formula	unit cell (experimental)
LaCo4B (P6/mmm, CeCo4B type, 298 K)	c = 6.88 Å
Th2S5 (tetragonal, Th2S5 type)	a = 10.8 Å, c = 10.2 Å
Zr0.8Ti0.2Co1.6Al0.4 (Fd-3m, C15, nominal alloy composition, C14 and C15 phases coexist)	a = 7.012 Å
NaAl3Si3O10(OH)2 (paragonite)	a = 5.15 Å, b = 8.88 Å, c = 19.28 Å